When LaAlO3 (film, 8 nm tunnel dielectric film) is measured, the static permittivity is 27.5.
Researchers measured SrLaGa3O7 (microwave frequency, along c, 300 K) and found that its static permittivity is 8.88.
When Al2O3 (film, sputtered) is measured, the static permittivity is 10.
Researchers measured GaAs (zincblende, oscillator fit to infrared data) and found that its static permittivity is 12.9.
Researchers measured HgTe and found that its static permittivity is 20.8.
Researchers measured PbS (Fm-3m, rock-salt, 300 K) and found that its static permittivity is 170.
Researchers measured Bi0.6Na0.4Ti0.8Ni0.1Zr0.1O3 (film, perovskite, rhombohedral, at 100 kHz, sol-gel film, 298 K) and found that its static permittivity is 373.
When CsBr (at 2 MHz, 298 K) is measured, the static permittivity is 6.51.
When Pb0.5Ca0.5Fe0.5Nb0.5O3 (ceramic, at microwave frequency) is measured, the static permittivity is 104.
When Al2O3 (R-3c, ceramic, α (corundum), at 1 MHz, 99.5% alumina, 3.87 g/cm3, 298 K) is measured, the static permittivity is 9.7.
When MgTi2O5 (ceramic, pseudobrookite type, at 1 MHz, 293 K) is measured, the static permittivity is 16.
When MnFe2O4 (jacobsite, mineral, radio to microwave frequency) is measured, the static permittivity is 15.